Experimental results

- CuZn (cubic (random)): unit cell (measured) a = 2.94 Å
- EuFeO3 (orthorhombic): unit cell (measured) a = 5.37 Å
- Pt3Ga7 (Im-3m, Ir3Sn7 type (D8f)): unit cell (measured) a = 8.8 Å
- As2S3 (orpiment): unit cell (measured) a = 11.47 Å, b = 9.57 Å, c = 4.24 Å
- LiNbO3 (film, strained film on c-plane sapphire, grown at 710 C, 298 K): unit cell (measured) c = 13.8 Å
- Al2O3 (θ): unit cell (measured) a = 11.74 Å
- CaFe3Si2O8(OH) (ilvaite, monoclinic): unit cell (measured) a = 13.01 Å, b = 8.8 Å, c = 5.85 Å
- CrCuS4Ti (Fd-3m, spinel): unit cell (measured) a = 9.94 Å